Laboratory data

| formula | density [g/cm³], measured |
|---|---|
| Na11.08Sn2SbS12 (tetragonal, calculated from X-ray cell, 280 K) | 2.534 |
| K2Zr3O7 (pseudocubic, 293 K) | 4.1 |
| Ag2S (Im-3m, argentite, X-ray density) | 7.168 |
| MnO2 (pyrolusite) | 4.9 |
| SrBi2Nb2O9 (Cmc21, ceramic, orthorhombic Aurivillius, X-ray density) | 7.293 |
| Fe2(AsO4)(SO4)(OH)(H2O)5 (P21/c, sarmientite, calculated from X-ray cell) | 2.58 |
| Au (hammered) | 19.35 |
| SiO2 (amorphous, silica glass (lechatelierite)) | 2.2 |
| Cu2ZnGeTe4 (I-42m, stannite, 300 K) | 6.067 |
| Na2BeSi2O6 (Fdd2, chkalovite, calculated from X-ray cell) | 2.7 |
| Sr(ClO3)2 (orthorhombic) | 3.15 |
| CaMn4Si5O14(OH)2(H2O) (P-1, santaclaraite, measured specific gravity, natural sample) | 3.31 |
| Fe(UO2)2(PO4)2(H2O)8 (bassetite, from X-ray cell) | 3.6 |
| CoP3 (Im-3, skutterudite, 298 K) | 4.41 |
| Zn3Sb2 | 6.33 |
| SnI4 (cubic) | 4.5 |
| As2S3 (amorphous) | 3.15 |
| TiO2 (298 K) | 4.16 |
| Zr4Al3 (theoretical density) | 5.3 |
| Fe3O4 (Fd-3m, magnetite, specific gravity of mineral) | 5.2 |
| PtAs2 (sperrylite, specific gravity of mineral) | 10.5 |
| ThC1.90 (tetragonal, high-temperature phase, stable above 1410 C) | 8.76 |
| As2S3 (amorphous, glass) | 3.2 |
| NiAl | 5.86 |